Reported measurements

In the laboratory, Cu0.9769Mn0.0231 (290 K) shows a Young's modulus of 125.6 GPa.